Experiments find that Bi2Fe4O9 (Pbam, ceramic, mullite-type orthorhombic) has a Néel temperature of 260 K.
Experiments find that V2O3 has a Néel temperature of 155 K.
Experiment gives Tb(Ni0.8Co0.2)2B2C a Néel temperature of 10.2 K.
Experiment gives CsCrI3 (β, approximate) a Néel temperature of 27 K.
Experiments find that NiO (film, 10 monolayer (100) film on MgO(100)) has a Néel temperature of 430 K.
Experiments find that YbRh2Si2 (I4/mmm, ThCr2Si2 type) has a Néel temperature of 0.07 K.
Experiment gives LaMn3Cr4O12 (AA'3B4O12 ordered perovskite, B-site Cr3+ sublattice) a Néel temperature of 150 K.
Experiment gives MnS a Néel temperature of 150 K.
Experiments find that CrN (Fm-3m, rock salt, approximate) has a Néel temperature of 273 K.
Experiments find that Fe2VSi (upper of two antiferromagnetic transitions, sample-dependent) has a Néel temperature of 123 K.
Experiment gives Ho (onset of helical order) a Néel temperature of 132 K.
Experiments find that Mn1.04Pt0.96 has a Néel temperature of 885 K.
Experiment gives NdCrO3 (Cr spin ordering) a Néel temperature of 219 K.
Experiment gives Fe2O3 (α) a Néel temperature of 950 K.
Experiments find that CuF2(H2O)2 (approximate) has a Néel temperature of 11 K.
Experiment gives CeOs4Sb12 (Im-3, filled skutterudite, zero field; further transition to another ordered phase at 0.87 K) a Néel temperature of 1.05 K.
Experiments find that ErBa2Cu3O6.53 (powder, Er sublattice ordering) has a Néel temperature of 0.46 K.
Experiments find that NpSb (Fm-3m, polycrystal, NaCl structure) has a Néel temperature of 207 K.
Experiments find that UO2 (approximate) has a Néel temperature of 30 K.
Experiment gives Fe2GeO4 (Fd-3m, spinel) a Néel temperature of 10 K.
Experiment gives HoGa2 (P6/mmm, AlB2 type) a Néel temperature of 10 K.
Experiments find that CsFeCl3(H2O)2 (Pcca) has a Néel temperature of 12.6 K.
Experiment gives DyVO4 (zircon type, orthorhombic below Jahn-Teller transition) a Néel temperature of 3 K.
Experiment gives DyBa2Cu3O6.54 (powder, Dy ordering) a Néel temperature of 0.87 K.